Laboratory data

compound & method & thermal conductivity [W/(m K)] \\
\hline
Zn (hexagonal, 298 K) & experiment & 116 \\
H2O (ice, 253 K) & experiment & 2.442 \\
KCl (Fm-3m, NaCl type) & experiment & 6.69 \\
Nb & experiment & 54.1 \\